Researchers measured DyFe3(BO3)4 (low temperature, for Dy) and found that its ordered moment is 6.4 μB.
When MnGeO3 (Pbca, orthopyroxene (enstatite type), first Mn sublattice, for Mn, 4.2 K) is measured, the ordered moment is 4.27 μB.
When FeRh (Pm-3m, CsCl type, ferromagnetic state above 320 K, near-equiatomic, for Rh) is measured, the ordered moment is 0.97 μB.
When Nd2Fe12Si2B (P42/mnm, 16k1 site, for Fe, 2 K) is measured, the ordered moment is 2.2 μB.
Researchers measured ErNi4B (for Er, 1.6 K) and found that its ordered moment is 8.7 μB.
When Fe4N (corner site, approximate, for Fe) is measured, the ordered moment is 3 μB.
Researchers measured YBa2Cu3O6 (Cu(2) site, low temperature, for Cu) and found that its ordered moment is 0.64 μB.
Researchers measured Mn (γ, approximate; face-centred tetragonal, c/a = 0.95, for Mn) and found that its ordered moment is 2.5 μB.